## Si (Fd-3m, diamond cubic, along [100])
Experimental results
Young's modulus: 129 GPa

## Pb
Experimental results
Young's modulus: 15.89 GPa

## Tm (hcp, 300 K)
Experimental results
Young's modulus: 74 GPa

## Fe3Si
Experimental results
Young's modulus: 203.07 GPa

## SiO2 (quartz, along X-axis (a))
Experimental results
Young's modulus: 79 GPa

## Gd (derived from other measured elastic data)
Experimental results
Young's modulus: 56.2 GPa

## Ti
Experimental results
Young's modulus: 112.5 GPa

## Co (hexagonal)
Experimental results
Young's modulus: 212.8 GPa

## V (bcc)
Experimental results
Young's modulus: 135 GPa

## Al2O3 (ceramic, 99% Al2O3 ceramic)
Experimental results
Young's modulus: 390 GPa

## B4C
Experimental results
Young's modulus: 448.2 GPa

## Fe (polycrystal, commercially pure)
Experimental results
Young's modulus: 206.84 GPa

## Nb50Ni50 (amorphous)
Experimental results
Young's modulus: 129 GPa

## SiO2 (amorphous, film, PECVD film on Si, nanoindentation, 298 K)
Experimental results
Young's modulus: 68 GPa

## TiC
Experimental results
Young's modulus: 436 GPa

## TiC (polycrystal, cubic, polycrystal average from single-crystal data, 293 K)
Experimental results
Young's modulus: 437 GPa

## Al (soft, averaged value)
Experimental results
Young's modulus: 67 GPa

## Ti (P63/mmc, polycrystal, alpha, commercially pure grade 3, annealed)
Experimental results
Young's modulus: 103.4 GPa

## Cu0.706Zn0.294 (polycrystal, 70-30 brass by weight)
Experimental results
Young's modulus: 109.66 GPa

## Cu (approximate value, 298 K)
Experimental results
Young's modulus: 117 GPa

## Mo0.682Re0.318 (bcc, composition converted from weight percent)
Experimental results
Young's modulus: 367 GPa

## Ag (approximate)
Experimental results
Young's modulus: 75 GPa

## Co0.5128Al0.4850 (Pm-3m, polycrystal, B2, 298 K)
Experimental results
Young's modulus: 299 GPa

## Al2O3 (ceramic, α, approximate)
Experimental results
Young's modulus: 400 GPa